Laboratory data

compound, source, magnetic order
Ni3Al (ordered superlattice), experimental, ferromagnetic
"HoMn2 (Fd-3m, C15)", experimental, antiferromagnetic
Co3(PO4)2, experimental, antiferromagnetic
"Mn1.8Cr0.4Ti0.8O4 (Fd-3m, spinel)", experimental, ferrimagnetic
"K3Fe5F15 (Pba2, uncompensated antiferromagnetic arrangement, net moment along b)", experimental, ferrimagnetic
"TbN (Fm-3m, B1)", experimental, ferromagnetic
HoPO4, experimental, antiferromagnetic
"UAs (Fm-3m, NaCl type, type 1a below 64 K, type 1 above)", experimental, antiferromagnetic
FePS3 (zigzag type), experimental, antiferromagnetic
TmAl (Pbcm), experimental, antiferromagnetic
"UCo2Ge2 (I4/mmm, ThCr2Si2 type)", experimental, antiferromagnetic
"ZrZn1.9 (weak itinerant ferromagnet, hydrogen-free)", experimental, ferromagnetic
"ZnMnF6 (LiSbF6 type (Pd2F6 type), cation-ordered)", experimental, ferromagnetic
"La0.7Sr0.3MnO3 (film, polycrystalline film on r-cut sapphire, 298 K)", experimental, ferromagnetic
V2O3, experimental, antiferromagnetic
"NiCr2O4 (spinel, transverse antiferromagnetic components below about 30 K)", experimental, ferrimagnetic
"Li2Co(SO4)2 (P21/c, powder, marinite)", experimental, antiferromagnetic
"Fe0.93Ru0.07 (Im-3m, film, bcc, sputter-deposited)", experimental, ferromagnetic
TbB4, experimental, antiferromagnetic
BaFe18O27 (hexagonal ferrite), experimental, ferrimagnetic
"Pr0.5Ca0.5MnO3 (perovskite, charge-ordered, low temperature)", experimental, antiferromagnetic
"NdPtSi (I41md, LaPtSi type)", experimental, antiferromagnetic
"PrCo4B (P6/mmm, CeCo4B type)", experimental, ferromagnetic
GdNi, experimental, ferrimagnetic